Measured properties

formula, source, electron mobility [cm²/(V s)]
"ZnO (1e+20 carriers per cm³, n-type)", measured, 23
"Si0.9963C0.0037 (film, P-doped, tensile strained, about 5e19 cm-3 interstitial C, Hall, 77 K)", measured, 1221
"GaAs (undoped, low field)", measured, 8000
"ZnO (pure crystal, approximate)", measured, 200
"BaSnO3 (3.4e+20 carriers per cm³, La-doped, flux-grown, as-grown, Hall, 298 K)", measured, 78
"SiC (P63mc, 4H, bulk mobility)", measured, 1000
"InP (F-43m, film, 3e+14 carriers per cm³, zincblende, high-purity homoepitaxial, 77 K)", measured, 44000
"ZnO (P63mc, 5e+17 carriers per cm³, wurtzite, n-type, melt/flux-grown bulk crystal, Hall, 296 K)", measured, 131
"ZnO (P63mc, wurtzite, low n-type conductivity, Hall, 300 K)", measured, 200
"In2O3 (film, 2.3e+20 carriers per cm³, oxygen-deficient, deposited on unheated PET, 175 nm thick, Hall)", measured, 26
"InN (film, 5e+18 carriers per cm³, n-type, d.c. sputtered, Hall)", measured, 20
"Zn0.05Cd0.95S (P63mc, wurtzite, approximate value, Hall, 298 K)", measured, 290
"AlP (F-43m, zincblende, intrinsic, 300 K)", measured, 80
"In2O3 (film, 4.7e+20 carriers per cm³, undoped, thermally evaporated at 320-350 C, Hall)", measured, 70
"GaSb (purest material, drift, 300 K)", measured, 3750
"CdO (film, 9.4e+20 carriers per cm³, In-doped, 125 nm thick, cathodic arc deposited at 425 °C)", measured, 112
"ZnO (8e+13 carriers per cm³, hydrothermal 50 mm wafer, Hall)", measured, 200
PbSe (300 K), measured, 1020
"InAs (maximum (intrinsic or purest) value, 300 K)", measured, 33000
"CdSnAs2 (I-42d, polycrystal, 5.5e+17 carriers per cm³, chalcopyrite, coarse-grain ingot, Hall)", measured, 12000
"SiC (α, high-purity, 300 K)", measured, 500
"HgTe (F-43m, sphalerite)", measured, 33000
"Si (Fd-3m, diamond, high purity, 300 K)", measured, 1350
"ZnO (film, 5.8e+17 carriers per cm³, n-type, annealed at 850 C in oxygen, in the basal plane, Hall, 300 K)", measured, 60.6
"MgIn2O4 (Fd-3m, film, 2.1e+21 carriers per cm³, spinel, degenerate n-type, oxygen-deficient epitaxial film with many defects, Hall, 298 K)", measured, 14
"Mg2Sn (lightly doped, 300 K)", measured, 210
"InP (cubic, -43m, undoped, 300 K)", measured, 4600
"GaAs (doping 1e15 cm-3, 300 K)", measured, 8800
"GaSb (film, 1.2e+16 carriers per cm³, n-type, MBE-grown on GaSb, 300 K)", measured, 7620
"ZnO (film, 6e+20 carriers per cm³, Al-doped (2% Al2O3 target), 200 nm, DC sputtered at room temperature, Hall)", measured, 11.5
"InSb (high purity, 300 K)", measured, 100000
"InAs (1e17 to 1e19 carriers per cm3, Hall, 300 K)", measured, 14000